By experiment, one obtains for UGaPt (P-62m, Fe2P type) a Curie temperature of 79 K. Measurements on TmMn2 yield a Curie temperature of 12 K.